| Compound | E_g (eV) |
|---|---|
| RuP4 | 0.38 |
| NbRu3 | 0 |
| RuBe2 | 0 |
| RuBi3 | 0 |